Measured properties

formula	defect level below the conduction band (lab-measured) [eV]
CdS (donor, Cr2+(d4), approximate value, for Cr)	1.5
C (Fd-3m, diamond, deep level, for N)	1.7
Si (acceptor, n-type, dislocated crystal, for dislocation)	0.39
SiC (3C, donor, approximate, for N)	0.05